Values from experiment

Pr3Tl (Pm-3m, Cu3Au type) | lab-measured | magnetic order ferromagnetic
YBa2Cu3O6 (tetragonal, Cu spins in CuO2 layers, insulating state) | lab-measured | magnetic order antiferromagnetic
Cu3(Fe(CN)6)2 | lab-measured | magnetic order ferromagnetic
Fe0.47Rh0.53 (Pm-3m, powder, ordered CsCl type, low-temperature state; ferromagnetic above 60 C) | lab-measured | magnetic order antiferromagnetic
Nd2RhSi3 | lab-measured | magnetic order ferromagnetic
NdCrO3 (Pnma) | lab-measured | magnetic order antiferromagnetic
Nd2Ir2O7 (all-in-all-out order, zero field) | lab-measured | magnetic order antiferromagnetic
Sr2FeWO6 (B-site ordered perovskite) | lab-measured | magnetic order antiferromagnetic
Mn3Cr2Ge3O12 (Ia-3d, garnet, Mn and Cr moments antiparallel, net moment) | lab-measured | magnetic order ferrimagnetic
CoTiO3 (powder) | lab-measured | magnetic order antiferromagnetic
MnNiSi (powder, orthorhombic Co2P type) | lab-measured | magnetic order ferromagnetic
Sr2IrO4 (I41/a, canted, weak net moment) | lab-measured | magnetic order antiferromagnetic
CsCoCl3(H2O)2 (canted, weak ferromagnetism) | lab-measured | magnetic order antiferromagnetic
MnAl (τ, tetragonally distorted CsCl type) | lab-measured | magnetic order ferromagnetic
Ni3Al (Pm-3m, Cu3Au type) | lab-measured | magnetic order ferromagnetic
TbPd2Si2 (helicoidal) | lab-measured | magnetic order antiferromagnetic